Experimental results

When MoSi2 is measured, the thermal conductivity is 51 W/(m K).